[measured] Na2Ca6Si4O15: unit cell = a = 5.53 Å, b = 17.41 Å, c = 14.49 Å
[measured] InAs0.2Sb0.8 (cubic, melt-grown and zone refined): unit cell = a = 6.41 Å
[measured] Tl0.5Pb0.5Sr2CuO5 (P4/mmm, polycrystal, 1201, semiconducting sample, 900 C, quenched in liquid N2, oxygen nonstoichiometric): unit cell = a = 3.73 Å, c = 9.05 Å
[measured] CaSe (Fm-3m, NaCl type): unit cell = a = 5.91 Å
[measured] UC0.10N0.90 (Fm-3m, NaCl type): unit cell = a = 4.9 Å
[measured] Cu1.79S (digenite, cubic, deformed fluorite, Cu-rich side, 298 K): unit cell = a = 5.57 Å
[measured] Na16Ca16Al48Si72O240(H2O)64 (mesolite): unit cell = b = 56.65 Å
[measured] Fe (γ, fcc, 1189 K): unit cell = a = 3.65 Å
[measured] Ca3SiO5 (alite T2): unit cell = a = 11.74 Å, b = 14.28 Å, c = 13.77 Å
[measured] MnS (P63mc, B4): unit cell = a = 3.99 Å, c = 6.43 Å
[measured] TiZn16: unit cell = a = 7.72 Å, b = 11.45 Å, c = 11.76 Å
[measured] NbC (fcc, stoichiometric): unit cell = a = 4.47 Å
[measured] CdTl2SiTe4 (tetragonal): unit cell = a = 8.41 Å, c = 7.03 Å
[measured] InN: unit cell = a = 3.54 Å, c = 5.72 Å
[measured] Er6Ni2.6Ga1.4 (I4/mcm, Y3Rh2 type): unit cell = a = 11.42 Å, c = 24.47 Å
[measured] MgCr2O4 (Fd-3m, spinel): unit cell = a = 8.32 Å